Laboratory data

- LaN (Fm-3m, NaCl type): superconducting temperature (experimental) 1.35 K
- Ni0.33Zr0.67 (amorphous): superconducting temperature (experimental) 2.68 K